Values from experiment

In the laboratory, PdSe2 (distorted pyrite type, oP12, for Se-Se) shows a bond length of 2.36 Å.

According to lab measurements, Mn3Ga (I4/mmm, D0_22, 4d-2b sites, for Mn-Mn) has a bond length of 2.65 Å.

In the laboratory, V2O5 (V-O_III bond, for V-O) shows a bond length of 1.77 Å.

In the laboratory, RuP2 (Pnnm, powder, marcasite, anion pair, for P-P) shows a bond length of 2.234 Å.

In the laboratory, Pd17Se15 (cP64, Pd(1) octahedral site to Se(1), for Pd-Se) shows a bond length of 2.58 Å.

In the laboratory, KI (for K-I, 300 K) shows a bond length of 3.5331 Å.

In the laboratory, KAgO (I-4, tetragonal, shorter of two K-O distances, for K-O) shows a bond length of 2.64 Å.

According to lab measurements, Te (within chains, for Te-Te) has a bond length of 2.84 Å.

According to lab measurements, AlF3 (rhombohedral, second Al site, for Al-F) has a bond length of 1.801 Å.

In the laboratory, MnSe (α, for Mn-Se) shows a bond length of 2.718 Å.

According to lab measurements, C (diamond, for C-C) has a bond length of 1.55 Å.

In the laboratory, In4Te3 (Pnnm, In4Se3 type, for In-Te) shows a bond length of 2.76 Å.